{"formula": "Ge (Fd-3m, diamond)", "source": "measured", "electron mobility [cm²/(V s)]": 4500}
{"formula": "Ga2O3 (β, undoped n-type, Verneuil-grown, reducing atmosphere, carriers of order 1e18 cm-3)", "source": "measured", "electron mobility [cm²/(V s)]": 80}
{"formula": "InSb", "source": "measured", "electron mobility [cm²/(V s)]": 76000}
{"formula": "GaAs (F-43m, zincblende, donor density about 1e15 cm-3, 300 K)", "source": "measured", "electron mobility [cm²/(V s)]": 8500}
{"formula": "Y2Te3", "source": "measured", "electron mobility [cm²/(V s)]": 140}
{"formula": "InP (2.6e+16 carriers per cm³, n-type, 293 K)", "source": "measured", "electron mobility [cm²/(V s)]": 3060}
{"formula": "ZnO (film, 6.4e+20 carriers per cm³, Ga-doped, on glass substrate)", "source": "measured", "electron mobility [cm²/(V s)]": 21.69}
{"formula": "AgInSe2 (I-42d, 8e+11 carriers per cm³, chalcopyrite, n-type, annealed under maximum Se pressure, 298 K)", "source": "measured", "electron mobility [cm²/(V s)]": 750}